{"formula": "CuCl (F-43m, at 404.7 nm, zincblende, 300 K)", "source": "experimental", "refractive index": 2.1535}
{"formula": "CdS (film, IR)", "source": "experimental", "refractive index": 2.25}